Table 9. Bandgap of some solids
Material	E_g (eV)
Nb0.1Ti0.9	0
Ni0.3333TiS2	0
Ti2Rh	0
BaTi(PO4)2	3.8